Reported measurements

Q: What Curie temperature has been measured for Sn0.841Mn0.159Te (Fm-3m, 1e+21 carriers per cm³, NaCl type, p-type, Sn-rich solid solution)?
A: 33.5 K.

Task: give the experimental result for Ni (fcc, approximate).
Answer: Curie temperature 630 K

Task: give the experimental result for Gd6Mn23H22 (approximate).
Answer: Curie temperature 180 K

Q: What Curie temperature has been measured for Gd2Fe17?
A: 475 K.

Q: What Curie temperature has been measured for (La0.75Tb0.25)0.667Ca0.333MnO3 (approximate, quasi-ferromagnet with finite correlation length)?
A: 60 K.

Task: give the experimental result for BaMgFe6O11 (Y-type hexaferrite).
Answer: Curie temperature 550 K

Task: give the experimental result for FeHf2H3 (Fd-3m, Ti2Ni type).
Answer: Curie temperature 73 K

Task: give the experimental result for Gd0.8Nd0.2Ni5 (approximate).
Answer: Curie temperature 33 K

Task: give the experimental result for Lu3Fe5O12 (Ia-3d, garnet, ferrimagnetic Neel temperature).
Answer: Curie temperature 549 K

Q: What Curie temperature has been measured for La0.60Eu0.05Ca0.35MnO3?
A: 227.6 K.

Task: give the experimental result for Ho2TiMnO7 (Fd-3m, pyrochlore).
Answer: Curie temperature 7.5 K

Q: What Curie temperature has been measured for RuSr2GdCu2O8 (Ru-1212, weak-ferromagnetic ordering of Ru moments, oxygen-annealed)?
A: 131 K.

Task: give the experimental result for Ni0.755Al0.245 (Ni3Al).
Answer: Curie temperature 59 K

Task: give the experimental result for PrAl1.55Co0.45.
Answer: Curie temperature 24 K

Q: What Curie temperature has been measured for Ga0.1Cu0.9Cr2Se4 (Fd-3m, spinel, approximate value)?
A: 375 K.

Task: give the experimental result for LuFe2.
Answer: Curie temperature 570 K